Measured properties

- Sm (4p3/2, for Sm): core-level binding energy (measured) 247.4 eV
- Nb (3s, for Nb): core-level binding energy (measured) 466 eV
- WO3 (4f7/2, C 1s set at 284.9 eV, for W): core-level binding energy (measured) 35.5 eV
- GdF3 (4f, ionization energy from vacuum level, main peak, for Gd): core-level binding energy (measured) 18.9 eV